{"formula": "Pb (298 K)", "source": "lab-measured", "thermal conductivity [W/(m K)]": 34.83}
{"formula": "SiO2 (quartz, in the basal plane, 273 K)", "source": "lab-measured", "thermal conductivity [W/(m K)]": 7.24}
{"formula": "NaCl (Fm-3m, 250 K)", "source": "lab-measured", "thermal conductivity [W/(m K)]": 8}
{"formula": "Pt (300 K)", "source": "lab-measured", "thermal conductivity [W/(m K)]": 71.7}
{"formula": "Ca0.96Bi0.04MnO3 (1000 K)", "source": "lab-measured", "thermal conductivity [W/(m K)]": 3.6}
{"formula": "Nb0.86Hf0.14FeSb (half-Heusler, total, approximate value, 300 K)", "source": "lab-measured", "thermal conductivity [W/(m K)]": 7.5}
{"formula": "Bi (273 K)", "source": "lab-measured", "thermal conductivity [W/(m K)]": 8.374}
{"formula": "V (873 K)", "source": "lab-measured", "thermal conductivity [W/(m K)]": 37}
{"formula": "Pt (500 K)", "source": "lab-measured", "thermal conductivity [W/(m K)]": 72.2}
{"formula": "Ti (commercial purity, 80 K)", "source": "lab-measured", "thermal conductivity [W/(m K)]": 33}
{"formula": "Ge (600 K)", "source": "lab-measured", "thermal conductivity [W/(m K)]": 27.2}
{"formula": "Ir (700 K)", "source": "lab-measured", "thermal conductivity [W/(m K)]": 137.4}